Laboratory data

Researchers measured MnO(OH) (manganite) and found that its unit cell is a = 8.86 Å, b = 5.24 Å, c = 5.7 Å. Researchers measured AuAl2 (Fm-3m, CaF2 type) and found that its unit cell is a = 5.999 Å. When Ge2Bi2Te5 (trigonal, 293 K) is measured, the unit cell is a = 4.3 Å, c = 17.366 Å. Researchers measured MgB6O10(H2O)5 (aksaite) and found that its unit cell is a = 12.54 Å, b = 24.35 Å, c = 7.484 Å.